Measured properties

According to lab measurements, GaSb (zinc blende) has a cohesive energy of 580 kJ/mol.

According to lab measurements, Kr (solid, atomization enthalpy at 0 K, 0 K) has a cohesive energy of 11.1 kJ/mol.

In the laboratory, Ag (atomisation enthalpy at 298 K, 298 K) shows a cohesive energy of 284.55 kJ/mol.

According to lab measurements, Sr (enthalpy of atomisation) has a cohesive energy of 164 kJ/mol.

In the laboratory, Ag (fcc) shows a cohesive energy of 284 kJ/mol.

In the laboratory, Ta (enthalpy of atomisation at 298 K, 298 K) shows a cohesive energy of 786.1 kJ/mol.

According to lab measurements, Cs (sublimation energy) has a cohesive energy of 78 kJ/mol.

In the laboratory, Si (standard enthalpy of formation of gaseous atoms) shows a cohesive energy of 452 kJ/mol.

In the laboratory, Sn (enthalpy of formation of monatomic gas) shows a cohesive energy of 300.7 kJ/mol.

In the laboratory, Pa (sublimation enthalpy to monatomic gas at 298 K, 298 K) shows a cohesive energy of 607 kJ/mol.

In the laboratory, LaN shows a cohesive energy of 1205 kJ/mol.

In the laboratory, Bi (atomization enthalpy at 298 K, not 0 K, 298 K) shows a cohesive energy of 209.6 kJ/mol.

According to lab measurements, Li (atomization enthalpy) has a cohesive energy of 162 kJ/mol.

In the laboratory, Cs (sublimation enthalpy) shows a cohesive energy of 76.1 kJ/mol.

According to lab measurements, Na3PO4 (enthalpy of atomisation at 298 K, 298 K) has a cohesive energy of 3550.7 kJ/mol.

In the laboratory, Se (0 K) shows a cohesive energy of 226.4 kJ/mol.

According to lab measurements, Am (enthalpy of sublimation) has a cohesive energy of 276 kJ/mol.

According to lab measurements, Tl (enthalpy of atomization) has a cohesive energy of 182 kJ/mol.

According to lab measurements, CaO has a cohesive energy of 1061 kJ/mol.

According to lab measurements, KNO3 (enthalpy of atomisation at 298 K, 298 K) has a cohesive energy of 1804.1 kJ/mol.

In the laboratory, Cr (0 K) shows a cohesive energy of 394.5 kJ/mol.

In the laboratory, Zn (P63/mmc, A3 (hcp), enthalpy of sublimation at 298 K, 298 K) shows a cohesive energy of 130.4 kJ/mol.

According to lab measurements, Sr (sublimation enthalpy at 25 C, 298 K) has a cohesive energy of 164 kJ/mol.

According to lab measurements, Co (sublimation enthalpy at 298 K, 298 K) has a cohesive energy of 425 kJ/mol.